formula, source, superconducting temperature [K]
Mo23Re23Ru30Pd11Pt14C31 (fcc), measured, 1.9
Ti0.85Ru0.15 (as-cast), measured, 1.9
"La1.85Sr0.15CuO4 (I4/mmm, tetragonal K2NiF4 type, transition midpoint)", measured, 39
"RhSi3Th (I4mm, BaNiSn3 type)", measured, 1.8
B2Ca0.67Pt3 (hP12), measured, 1.6
Ta (zero field), measured, 4.5
Tl2Ba2Ca2Cu3O10 (Tl-2223), measured, 105
"Hg0.5Pb0.5Ba2Ca4Cu5O12 (P4/mmm, tetragonal)", measured, 115
YBa2(Cu0.98Ni0.02)3O7 (transition midpoint), measured, 82
Bi1.7Pb0.3Sr1.9La0.1CuO6 (as grown), measured, 41
V3Ga (maximum reported value), measured, 16
In (face-centred tetragonal), measured, 3.4
"LiTi2O3.9 (Fd-3m, spinel)", measured, 11
Zr0.13Mo0.87B2 (approximate), measured, 10
"Ba2Ca3Cu6O12 (Cu-2234, highest reported, optimized doping, nominal oxygen content)", measured, 113
URu2Si2 (midpoint of transition), measured, 1.3
"Hg0.8Mo0.2Ba2Ca2Cu3O8.4 (1223, after annealing, midpoint, nominal composition before annealing)", measured, 131
YBa2Cu2.82Al0.18O7 (onset; nominal O7), measured, 20
"GaV4 (Pm-3n, A15)", measured, 10
"Tl2Ba2CuO6 (Tl-2201, highest reported, optimized doping, nominal oxygen content)", measured, 90
"Sn (film, thin film)", measured, 6
NbN, measured, 15
Be22W (cubic (Be22Re type)), measured, 4.1
TmRh4B4 (oC108 (LuRh4B4 type)), measured, 5.4